According to lab measurements, ThO2 (293 K) has a heat capacity of 61.2 J/(mol K).
In the laboratory, ErCl3(H2O)6 (298.15 K) shows a heat capacity of 343 J/(mol K).
In the laboratory, Zn (hcp, 298 K) shows a heat capacity of 25.2 J/(mol K).
In the laboratory, InP (273.2 K) shows a heat capacity of 44.52 J/(mol K).
In the laboratory, ThO2 (fcc, 298 K) shows a heat capacity of 62.1 J/(mol K).
According to lab measurements, PbSe (cubic) has a heat capacity of 50 J/(mol K).
In the laboratory, FeB (orthorhombic, 298.15 K) shows a heat capacity of 50.2 J/(mol K).
In the laboratory, MgWO4 (298 K) shows a heat capacity of 109.89 J/(mol K).
According to lab measurements, CrO3 (298 K) has a heat capacity of 69.4 J/(mol K).
According to lab measurements, Ni (98.7% purity, 273 K) has a heat capacity of 24.5 J/(mol K).
In the laboratory, Se (metallic) shows a heat capacity of 25.3 J/(mol K).
According to lab measurements, V (from polynomial fit against temperature, 298 K) has a heat capacity of 25.628 J/(mol K).
According to lab measurements, MoSi2 (298.15 K) has a heat capacity of 63.79 J/(mol K).
In the laboratory, P (cubic, 293 K) shows a heat capacity of 23 J/(mol K).
According to lab measurements, NaNO3 (273 K) has a heat capacity of 88 J/(mol K).
According to lab measurements, CuI (298 K) has a heat capacity of 53.4 J/(mol K).
According to lab measurements, K2Cr2O7 (mean over range, 289 to 371 K) has a heat capacity of 233.1 J/(mol K).
According to lab measurements, Ca (298.15 K) has a heat capacity of 25.929 J/(mol K).
In the laboratory, Hg(CN)2 (302 K) shows a heat capacity of 106 J/(mol K).
According to lab measurements, TiC (Fm-3m, ceramic, NaCl type, 293 K) has a heat capacity of 33.66 J/(mol K).
In the laboratory, As2O3 (arsenolite, 298.15 K) shows a heat capacity of 96.88 J/(mol K).
In the laboratory, SiC (α, 300 K) shows a heat capacity of 27.6 J/(mol K).
According to lab measurements, Na3AlF6 (cryolite, 298 K) has a heat capacity of 222.5 J/(mol K).
According to lab measurements, NaNO3 (293 K) has a heat capacity of 92.15 J/(mol K).